Reported measurements

compound & method & standard entropy [J/(mol K)] \\
\hline
IrS2 (orthorhombic, 298 K) & experiment & 69 \\
Na2CO3(H2O)7 (298 K) & experiment & 426.8 \\
Fe(OH)3 (298.15 K) & experiment & 106.7 \\
Co3As2 (298 K) & experiment & 160.3 \\
Na4P2O7(H2O)10 (298.15 K) & experiment & 689.4 \\
NiCl2 (298 K) & experiment & 97.76 \\
Co (298 K) & experiment & 30 \\
Ag2Se (α (naumannite)) & experiment & 149.2 \\
Al2SiO5 (Pnnm, andalusite, 298 K) & experiment & 91.6 \\
Zn (hcp, 298 K) & experiment & 41.63 \\
CaSO4(H2O)0.5 (298 K) & experiment & 131 \\
Cu2S (orthorhombic, 298 K) & experiment & 120.9 \\
Ca4Al2(OH)14(H2O)12 (AFm, 298 K) & experiment & 1120 \\
Ag9TlTe5 (298 K) & experiment & 800.3 \\
Pb2SiO4 (298 K) & experiment & 186.6 \\
FeS2 (pyrite, 298 K) & experiment & 53.1 \\